formula, source, melting point [K]
"MnO (Fm-3m, NaCl type)", measured, 2058